Values from experiment

Task: give the experimental result for SnO2 (0 K).
Answer: band gap 3.6 eV

Task: give the experimental result for ZnS (F-43m, sphalerite, direct, 298 K).
Answer: band gap 3.56 eV

Task: give the experimental result for ZnO (film, undoped).
Answer: band gap 3.3 eV

Q: What band gap has been measured for FeSb2 (Pnnm, C18)?
A: 0.05 eV.

Task: give the experimental result for CdCr2Se4 (Fd-3m, spinel).
Answer: band gap 1.2 eV

Q: What band gap has been measured for InSb (direct, 300 K)?
A: 0.17 eV.

Q: What band gap has been measured for Ag2PbSiS4 (orthorhombic)?
A: 1.87 eV.

Task: give the experimental result for AlN (P63mc, wurtzite, strain-free; free A-exciton energy plus exciton binding energy, 10 K).
Answer: band gap 6.09 eV

Q: What band gap has been measured for In0.5Ga0.5P (direct)?
A: 1.9 eV.

Q: What band gap has been measured for Rb4GeP4S12 (monoclinic)?
A: 3.0 eV.

Q: What band gap has been measured for InP (300 K)?
A: 1.4 eV.

Q: What band gap has been measured for SiC (6H, 298 K)?
A: 3.0 eV.

Task: give the experimental result for CuBr (F-43m, zincblende, direct, approximate).
Answer: band gap 3.0 eV

Task: give the experimental result for CeO2 (approximate value).
Answer: band gap 3.0 eV

Q: What band gap has been measured for AgAsS2?
A: 1.95 eV.

Task: give the experimental result for SiC (R3m, 15R, indirect, exciton energy gap (exciton binding energy not added), photoluminescence and absorption, 6 K).
Answer: band gap 2.99 eV

Task: give the experimental result for PbS (direct, 0 K).
Answer: band gap 0.28 eV

Task: give the experimental result for ZnS (F-43m, sphalerite, conduction minimum at Gamma).
Answer: band gap 3.6 eV

Q: What band gap has been measured for InSb (F-43m, zincblende, 0 K)?
A: 0.24 eV.

Task: give the experimental result for Cu2ZnSnSe4 (kesterite).
Answer: band gap 0.94 eV

Q: What band gap has been measured for ZnSiP2 (I-42d, pseudodirect or indirect, weak, E perpendicular to c, possibly defect-related, absorption, 124 K)?
A: 2.14 eV.

Q: What band gap has been measured for BeO (ground-state structure, not zinc-blende)?
A: 10.59 eV.

Task: give the experimental result for Mg2Sn (0 K).
Answer: band gap 0.33 eV

Task: give the experimental result for CdTe (F-43m, zincblende, direct, 298 K).
Answer: band gap 1.5 eV

Q: What band gap has been measured for SrTiO3 (Pm-3m, cubic perovskite)?
A: 3.4 eV.

Task: give the experimental result for Ce2PbSe4 (p-type).
Answer: band gap 1.28 eV

Task: give the experimental result for ZnSe (cubic, 298 K).
Answer: band gap 2.7 eV

Q: What band gap has been measured for GaAs0.88Sb0.12 (direct, 300 K)?
A: 1.15 eV.

Task: give the experimental result for HfO2 (gate oxide).
Answer: band gap 6.0 eV

Task: give the experimental result for Bi2MoO6.
Answer: band gap 2.8 eV

Q: What band gap has been measured for ZnS (film, chemical bath deposited)?
A: 3.68 eV.

Q: What band gap has been measured for AgGaS2 (chalcopyrite)?
A: 2.75 eV.